| Compound | Eg (eV) |
|---|---|
| Rb0.25WO3 | 0 |
| OsW | 0 |